Reported measurements

Q: What refractive index has been measured for Ca2SiO4 (P21/c, at 589 nm, larnite, greatest principal value)?
A: 1.73.